Experimental results

- GeAs2 (orthorhombic GeAs2 type): unit cell (lab-measured) a = 14.76 Å
- NaAlSiO4 (nepheline (hexagonal)): unit cell (lab-measured) a = 9.98 Å, c = 8.44 Å
- TbIr3B2 (ErIr3B2 type): unit cell (lab-measured) a = 5.459 Å, b = 9.464 Å, c = 3.084 Å
- K3Na(SO4)2 (aphthitalite): unit cell (lab-measured) a = 5.68 Å, c = 7.33 Å
- ZrFe2 (Fd-3m, C15): unit cell (lab-measured) a = 7.05 Å
- In2O3 (film, cubic, spray-pyrolysed, 0.035 mol/l In in solution): unit cell (lab-measured) a = 10.05 Å
- Ce2Ni5B4 (298 K): unit cell (lab-measured) a = 9.759 Å, b = 5.117 Å, c = 6.72 Å
- Ni3Sn (P63/mmc, LT, Mg3Cd type): unit cell (lab-measured) c = 4.25 Å
- TeO2 (Fm-3m, δ, fluorite-related cubic, metastable, crystallised from glass containing 5-10 mol% WO3): unit cell (lab-measured) a = 5.69 Å
- UCd11 (Pm-3m, BaHg11 type): unit cell (lab-measured) a = 9.29 Å
- (NPCl2)5 (orthorhombic): unit cell (lab-measured) a = 19.37 Å, b = 15.42 Å, c = 6.23 Å
- La2Ni5C3 (P4/mbm): unit cell (lab-measured) a = 8.331 Å, c = 4.028 Å
- Na2Pd(CN)4(H2O)3 (triclinic cell, Z = 4): unit cell (lab-measured) a = 15.45 Å, b = 9.05 Å, c = 7.42 Å
- ThTe (Pm-3m, CsCl type): unit cell (lab-measured) a = 3.83 Å
- KInP2O7 (NaFeP2O7 (I) type): unit cell (lab-measured) a = 7.408 Å, b = 10.38 Å, c = 8.383 Å
- LiMoS2: unit cell (lab-measured) a = 6.963 Å, b = 6.386 Å, c = 6.25 Å
- Np3S4 (I-43d, Th3P4 type): unit cell (lab-measured) a = 8.44 Å
- Cs3ThF7 (cubic): unit cell (lab-measured) a = 10.04 Å
- Na3.06K0.97Mg0.38Ca0.05Sr0.03Ba0.02Al5.15Si30.86O72(H2O)17.25 (ferrierite, natural sample, analysed composition): unit cell (lab-measured) a = 18.9 Å, b = 14.141 Å, c = 7.487 Å
- SmSF (P4/nmm, PbFCl type): unit cell (lab-measured) a = 3.85 Å
- SiB36 (R-3m, β-rhombohedral boron solid solution, approximate composition, 300 K): unit cell (lab-measured) a = 11.01 Å, c = 23.9 Å
- CTa2 (P63/mmc, hexagonal): unit cell (lab-measured) a = 3.09 Å, c = 4.93 Å
- Be4B (P4/nmm, tetragonal): unit cell (lab-measured) a = 3.365 Å, c = 7.05 Å
- MgLiN (C1 type): unit cell (lab-measured) a = 4.97 Å
- Na2AmO3 (monoclinic): unit cell (lab-measured) a = 5.92 Å, b = 10.26 Å, c = 11.23 Å
- CaHg2 (P6/mmm, AlB2 type): unit cell (lab-measured) a = 4.887 Å, c = 3.573 Å
- LaNi4Al (P6/mmm, CaCu5 type): unit cell (lab-measured) a = 5.066 Å, c = 4.07 Å
- AuCu (P4/mmm, L10): unit cell (lab-measured) a = 3.99 Å
- NbS2Cl2 (NbS2Cl2 type, monoclinic, F2/m setting, Z = 8): unit cell (lab-measured) c = 6.27 Å
- BaSc0.4Fe11.6O19 (film, magnetoplumbite, grown at 10 mTorr O2): unit cell (lab-measured) c = 23.286 Å
- Pb2Te3O8 (orthorhombic, axis setting with b = 1877, c = 1949 pm): unit cell (lab-measured) a = 7.14 Å
- Ni3In (P63/mmc, DO19): unit cell (lab-measured) a = 5.33 Å, c = 4.25 Å